Q: What unit cell has been measured for Fe3(AsO4)2(OH)3(H2O)5 (P-43m, pharmacosiderite)?
A: a = 7.96 Å.